Experimental results

When TiC (Fm-3m, B1, 298 K) is measured, the standard entropy is 24.3 J/(mol K).